Values from experiment

WS2 (monolayer) by measurement -> exciton binding energy 0.32 eV
ZnO (P63mc, wurtzite, B exciton, 4.2 K) by measurement -> exciton binding energy 0.0593 eV
Cu2O (Rydberg energy from exciton peaks n = 2 to 5, 77 K) by measurement -> exciton binding energy 0.099 eV
ZnSe (F-43m, zinc blende, A exciton) by measurement -> exciton binding energy 0.019 eV
HgI2 (P42/nmc, red tetragonal) by measurement -> exciton binding energy 0.029 eV
NaF (n=1 Frenkel exciton) by measurement -> exciton binding energy 0.8 eV
NaCl (Frenkel exciton, approximate, band gap minus absorption peak energy, 300 K) by measurement -> exciton binding energy 0.9 eV
CdTe by measurement -> exciton binding energy 0.0105 eV
Xe (solid, Γ(3/2) exciton series) by measurement -> exciton binding energy 1 eV
ZnS (cubic) by measurement -> exciton binding energy 0.036 eV
CdTe (F-43m, zinc blende, A exciton) by measurement -> exciton binding energy 0.01 eV
ZnSiP2 (I-42d, E perpendicular to c, 124 K) by measurement -> exciton binding energy 0.022 eV
Xe (fcc, Wannier series Rydberg from n>1 states; n=1 exciton deviates) by measurement -> exciton binding energy 1.02 eV
InP by measurement -> exciton binding energy 0.0051 eV
CuI by measurement -> exciton binding energy 0.06 eV
ZnO (P63mc, wurtzite, B exciton, melt-grown) by measurement -> exciton binding energy 0.0575 eV
KCl by measurement -> exciton binding energy 0.9 eV
CuBr by measurement -> exciton binding energy 0.11 eV